According to lab measurements, Ge has a valence band width of 12.6 eV.
In the laboratory, Si (Γ1v to valence band top) shows a valence band width of 12.5 eV.
According to lab measurements, Xe (solid) has a valence band width of 3 eV.
In the laboratory, GaSb shows a valence band width of 11.64 eV.
According to lab measurements, MgO (Fm-3m, rock-salt, O 2p band, approximate value) has a valence band width of 5 eV.
In the laboratory, TiO2 (P42/mnm, rutile, O 2p band) shows a valence band width of 6 eV.
In the laboratory, Fe (occupied width, Gamma1 to Fermi level, spin-averaged) shows a valence band width of 8.15 eV.